Measured properties

compound & method & diffusion prefactor D0 [cm²/s] \\
\hline
SiO2 (amorphous, for D2, 407 to 417 K) & experiment & 0.00079 \\
InAs (for Se, 873 to 1173 K) & experiment & 12.55 \\